Laboratory data

## WCoB (Pnma, TiNiSi type, 50 gf load)
Lab-measured results
microindentation hardness: 4650 kgf/mm²

## V3B2 (50 g load)
Lab-measured results
microindentation hardness: 2280 kgf/mm²

## Cu31Sn8 (δ)
Lab-measured results
microindentation hardness: 537 kgf/mm²

## In4SbTe3 (Fm-3m, rock-salt)
Lab-measured results
microindentation hardness: 120 kgf/mm²

## MgAl2O4 (Fd-3m, spinel)
Lab-measured results
microindentation hardness: 1320 kgf/mm²

## Mo2C (close-packed hexagonal, 50 gf load)
Lab-measured results
microindentation hardness: 1480 kgf/mm²

## MoB2
Lab-measured results
microindentation hardness: 1280 kgf/mm²

## NbB2 (hexagonal)
Lab-measured results
microindentation hardness: 2600 kgf/mm²